Measured properties

- Cu9S5 (at 546 nm, digenite): reflectance (experimental) 23.1 %
- PtS (at 600 nm, cooperite): reflectance (experimental) 37 %